{"formula": "Co (paramagnetic, for Co)", "source": "measured", "activation energy of diffusion [eV]": 2.9358}
{"formula": "ZnS (self-diffusion, argon ambient, near minimum total pressure, for S, 873 to 1073 K)", "source": "measured", "activation energy of diffusion [eV]": 1.44}
{"formula": "Si (amorphous, film, hydrogenated a-Si:H, approximate value, for H)", "source": "measured", "activation energy of diffusion [eV]": 1.5}
{"formula": "Ag (self-diffusion, for Ag)", "source": "measured", "activation energy of diffusion [eV]": 1.97}
{"formula": "LiNbO3 (effective, proton exchange in pyrophosphoric acid, for H, along c)", "source": "measured", "activation energy of diffusion [eV]": 0.852}
{"formula": "Mo (for Re)", "source": "measured", "activation energy of diffusion [eV]": 4.9002}
{"formula": "Cr (Im-3m, bcc, for N)", "source": "measured", "activation energy of diffusion [eV]": 1.0538}
{"formula": "Bi2O3 (doped with 1% V2O5, high-temperature range, for Bi)", "source": "measured", "activation energy of diffusion [eV]": 2.45}
{"formula": "GaAs (for the Si(Ga)-Si(As) pair, from fits to concentration-dependent profiles; Cr-doped GaAs, for Si, 1123 to 1323 K)", "source": "measured", "activation energy of diffusion [eV]": 2.5}
{"formula": "Si (for As, 1123 to 1423 K)", "source": "measured", "activation energy of diffusion [eV]": 4.2}
{"formula": "Si (extrinsic, n > ni; D proportional to n/ni, for As)", "source": "measured", "activation energy of diffusion [eV]": 4.05}
{"formula": "SiC (diffusion from vapor phase, for Al, 2073 to 2673 K)", "source": "measured", "activation energy of diffusion [eV]": 6.1}